Measured properties

[experimental] SnSe (Fm-3m, NaCl type, 298 K): unit cell = a = 5.99 Å
[experimental] FeSe0.85 (P4/nmm, powder, tetragonal): unit cell = a = 3.777 Å, c = 5.529 Å
[experimental] Ca4Al2O6Fe2As2 (42622 type): unit cell = a = 3.713 Å, c = 15.404 Å
[experimental] PrBa2Cu2.7Ga0.3O7 (ceramic, oxygen content 7-δ): unit cell = a = 3.917 Å, b = 3.924 Å, c = 11.705 Å
[experimental] RhSc (Pm-3m, CsCl type): unit cell = a = 3.206 Å
[experimental] K2Ca(CO3)2 (P63/mmc, fairchildite, synthetic): unit cell = a = 5.294 Å, c = 13.355 Å
[experimental] Sb2V (I4/mcm, CuAl2 type): unit cell = a = 6.55 Å, c = 5.63 Å
[experimental] BaTm0.5Pa0.5O3 ((NH4)3FeF6 type): unit cell = a = 8.692 Å